Values from experiment

compound & method & unit cell \\
\hline
ZrMn2 (P63/mmc, C14) & experiment & c = 8.222 Å \\
Tm2Fe17N2.7 (P63/mmc, Th2Ni17 type) & experiment & a = 8.58 Å, c = 8.47 Å \\
CePO4 (monazite) & experiment & a = 6.79 Å, b = 7.04 Å, c = 6.47 Å \\
CdS (F-43m, film, cubic (zincblende), chemical bath deposited on glass, annealed in H2 at 400 C) & experiment & a = 5.821 Å \\
Co (Fm-3m, polycrystal, fcc, foil, fitted with fcc model) & experiment & a = 3.534 Å \\
IrO2 (tetragonal) & experiment & a = 4.48 Å, c = 3.14 Å \\
MnCr2O4 (spinel) & experiment & a = 8.426 Å \\
In2Se3 (δ (hexagonal)) & experiment & a = 4.014 Å, c = 9.64 Å \\
GaFeO3 (orthorhombic, Ga(2-x)Fe(x)O3 with x near 1) & experiment & a = 8.75 Å, b = 9.4 Å, c = 5.07 Å \\
Hf0.008Zr0.992TiO4 (ceramic, high-temperature form, α-PbO2 type, quenched from 1300 C) & experiment & a = 4.802 Å, b = 5.475 Å, c = 5.031 Å \\
Rh0.67Re0.33 (P63/mmc, hcp, prepared in H2 at 700 C) & experiment & a = 2.722 Å, c = 4.35 Å \\
Cu2BaGeSe4 (trigonal) & experiment & c = 16.266 Å \\
TiCr2 (P63/mmc, C14) & experiment & c = 7.927 Å \\
SnBr2 (orthorhombic) & experiment & a = 8.391 Å, b = 4.235 Å, c = 10.52 Å \\
Al4(PO4)3(OH)3(H2O)9 (vantasselite, orthorhombic) & experiment & a = 10.528 Å, b = 16.541 Å, c = 20.373 Å \\
V2C (L'3 (Fe2N type)) & experiment & a = 2.87 Å, c = 4.55 Å \\
(NH4)3FeCl5 (powder) & experiment & a = 8.687 Å, b = 10.006 Å, c = 12.687 Å \\
La (α (hcp')) & experiment & a = 3.76 Å, c = 12.143 Å \\
NiCl2 (R-3m, CdCl2 type) & experiment & a = 3.483 Å \\
Pb3(VO4)2 (monoclinic, below 100 C) & experiment & a = 13.97 Å, b = 5.89 Å, c = 9.39 Å \\
Mg4Al2(OH)12CO3(H2O)3 (quintinite-2H, supercell, 2 sqrt3 a0) & experiment & a = 10.55 Å \\
Ni0.88Zn0.14Fe2.00O4 (Fd-3m, spinel) & experiment & a = 8.34 Å \\
YBa2Cu3O7 (Y-123, orthorhombic, oxygen-deficient) & experiment & c = 11.7 Å \\
RbCuF3 (I4/mcm) & experiment & a = 6.023 Å, c = 7.912 Å \\
Pu (Im-3m, ε, high-temperature phase) & experiment & a = 3.635 Å \\
Er0.4Pr1.6Co13Fe4 (R-3m, Th2Zn17 type) & experiment & a = 8.424 Å, c = 12.36 Å \\
Li2MoO4 (Fd-3m, spinel, high-temperature phase, phenakite type under normal conditions) & experiment & a = 8.434 Å \\
Tl0.5Pb0.5Sr2Ca2Cu3O9 (tetragonal) & experiment & a = 3.815 Å, c = 15.28 Å \\
Cs3Re3Cl12 & experiment & a = 14.06 Å, b = 14 Å, c = 10.69 Å \\
MgCr2O4 (Fd-3m, spinel) & experiment & a = 8.316 Å \\
Bi2Sr2Ca2Cu3O10 (O10+delta) & experiment & a = 5.39 Å, b = 5.39 Å, c = 37.1 Å \\
AlO(OH) (diaspore, Pbnm setting) & experiment & a = 4.4 Å, b = 9.38 Å, c = 2.83 Å \\